Band gap
- hafnium trialuminide (HfAl3): 0 eV
- Au2Al: 0 eV
- CuAl0.5Ga0.5Se2: 2.21 eV
- LaNiAl: 0 eV